- TiN (film, 1.6 um film on steel, 2 min pre-sputtering, possible micro-defects): Young's modulus (lab-measured) 435 GPa
- (Al0.7Cr0.3)2O3 (film, PVD coating on cemented carbide, as-deposited, coating-only value): Young's modulus (lab-measured) 440 GPa